Laboratory data

Zr (enthalpy of atomization at 298 K, 298 K) | measured | cohesive energy 611 kJ/mol
Re (0 K) | measured | cohesive energy 769 kJ/mol
Sn (standard atomization enthalpy) | measured | cohesive energy 301 kJ/mol
Ru (P63/mmc, hcp, standard enthalpy of atomization, 298 K) | measured | cohesive energy 651 kJ/mol
Ga | measured | cohesive energy 272 kJ/mol
Pb (standard enthalpy of atomization) | measured | cohesive energy 195.2 kJ/mol
Al (Fm-3m, fcc, sublimation enthalpy) | measured | cohesive energy 327 kJ/mol
Ti (atomisation enthalpy at 298 K, from standard state, 298 K) | measured | cohesive energy 470.7 kJ/mol
Sr (enthalpy of atomisation at 298 K, from standard state, 298 K) | measured | cohesive energy 163.6 kJ/mol
Na (atomisation enthalpy at 298.15 K, 298 K) | measured | cohesive energy 107.3 kJ/mol
Co (atomization enthalpy of standard state, 298 K) | measured | cohesive energy 428.4 kJ/mol
W | measured | cohesive energy 852 kJ/mol
K (bcc, heat of atomization at 298 K, 298 K) | measured | cohesive energy 90 kJ/mol
Ce (sublimation enthalpy to monatomic gas at 298 K, 298 K) | measured | cohesive energy 423 kJ/mol
Mn | measured | cohesive energy 279 kJ/mol
Rh (Fm-3m, fcc, standard enthalpy of atomisation) | measured | cohesive energy 556.5 kJ/mol